As measured, Cd2(Re4Te4(CN)12)(H2O)6 (orthorhombic, calculated from X-ray cell) is found to have a density of 3.98 g/cm³.

Li3Sb (β, cubic) was studied experimentally, and its density equals 3.29 g/cm³.

As measured, CaTiO3 (perovskite, natural mineral, 2.2 wt% rare-earth oxides, 1.2% (Sr,Ba)O) is found to have a density of 4.08 g/cm³.

Sb was studied experimentally, and its density equals 6.702 g/cm³.